## Xe2SO3F3AsF6 (P21/c, for Xe-O)
Measured results
bond length: 2.2 Å

## CuSO4 (Pnma, CuSO4 type, shortest metal-oxygen distance in octahedron, for Cu-O)
Measured results
bond length: 1.9 Å

## YTc2Cl8(H2O)9 (for Tc-Tc)
Measured results
bond length: 2.1 Å

## Pr2Hf3(MoO4)9 (average over Pr-O polyhedron, for Pr-O)
Measured results
bond length: 2.5 Å

## (NH4)2MoOBr5 (halogen cis to O, for Mo-Br)
Measured results
bond length: 2.5 Å

## CaWO4 (I41/a, scheelite, for W-O)
Measured results
bond length: 1.8 Å

## K1.74Pt(CN)4(H2O)1.8 (triclinic, for Pt-Pt)
Measured results
bond length: 3 Å

## Cs2(UO2)2(V2O8) (shortest bond, in uranyl group, for U-O)
Measured results
bond length: 1.8 Å

## AgBr (rock salt, for Ag-Br)
Measured results
bond length: 2.9 Å

## Tb2(Pt(CN)4)3(H2O)21 (intrachain Pt-Pt spacing, for Pt-Pt)
Measured results
bond length: 3.2 Å

## (H(H2O)2)2Tc8Br14 (P21/c, terminal and bridging Br, for Tc-Br)
Measured results
bond length: 2.5 Å

## Ti (Im-3m, β, for Ti-Ti, 1173 K)
Measured results
bond length: 2.9 Å

## NaV2O4F (V-O1 bond, shortest, for V-O)
Measured results
bond length: 1.6 Å

## BaTiO3 (tetragonal, Ti-OII bond, equatorial oxygen, for Ti-O, 291 K)
Measured results
bond length: 2 Å

## Mn3(Co(CN)6)2(H2O)13 (Fm-3m, for Co-C)
Measured results
bond length: 1.9 Å

## C (cubic (diamond), for C-C)
Measured results
bond length: 1.5 Å

## PbTiO3 (tetragonal perovskite, shortest of three Pb-O distances, for Pb-O)
Measured results
bond length: 2.5 Å

## Fe2O3 (γ, for Fe-O)
Measured results
bond length: 2 Å

## ReCl4 (metal-metal bond within dimer, for Re-Re)
Measured results
bond length: 2.7 Å

## Ni (for Ni-Ni)
Measured results
bond length: 2.5 Å

## Ag5Pb2O6 (P-31m, for Pb-O)
Measured results
bond length: 2.2 Å

## H2O (P63/mmc, ice Ih, hydrogen-bonded O...O distance, for O-O)
Measured results
bond length: 2.8 Å

## La1.4Sr1.6Mn2O7 (polycrystal, apical Mn-O(2), for Mn-O, 298 K)
Measured results
bond length: 2 Å

## Mn3GaC (polycrystal, cubic antiperovskite, antiferromagnetic state, for Mn-Ga, 80 K)
Measured results
bond length: 2.7 Å

## K3MoF6 (Fm-3m, (NH4)3FeF6 type, for Mo-F)
Measured results
bond length: 2 Å

## Cd(HSO4)2(H2SO4)2 (mean S-OH (protonated O) in H2SO4 groups, for S-O)
Measured results
bond length: 1.5 Å

## NaCl (six-coordinate structure, for Na-Cl)
Measured results
bond length: 2.8 Å

## ZnMn2O4 (I41/amd, hausmannite type, tetragonal, shorter distance in the distorted octahedron, for Mn-O)
Measured results
bond length: 1.9 Å

## LiAg2(NO2)3 (C2/c, shortest, ordered nitrite, for N-O)
Measured results
bond length: 1.2 Å

## FeCO3 (R-3c, siderite, uncorrected for riding motion, for C-O)
Measured results
bond length: 1.3 Å

## Gd (for Gd-Gd, 293 K)
Measured results
bond length: 3.6 Å

## KCl (face-centered cubic alkali halide, for K-Cl)
Measured results
bond length: 3.1 Å